Laboratory data

By experiment, one obtains for Na (for Li, 291 to 358 K) an activation energy of diffusion of 49 kJ/mol.